Reported measurements

Experiments find that AlN (ceramic, sintered substrate) has a static permittivity of 9.2.

Experiments find that Si3N4 (amorphous, film, CVD film) has a static permittivity of 7.4.

Experiment gives Al2O3 (at 10 GHz, approximate typical value) a static permittivity of 9.2.

Experiment gives BaTiO3 (tetragonal perovskite, along c) a static permittivity of 168.

Experiments find that Al2O3 (R-3c, ceramic, α (corundum), 99.9% pure, at 1 MHz, 298 K) has a static permittivity of 10.1.

Experiment gives PbYb0.3Nb0.3Ti0.4O3 (film, epitaxial film, out-of-plane, along [001]) a static permittivity of 1000.

Experiment gives GaAs (approximate, microwave substrate) a static permittivity of 12.9.

Experiments find that BaSO4 (barite, radio frequency, nine natural samples, along c) has a static permittivity of 7.88.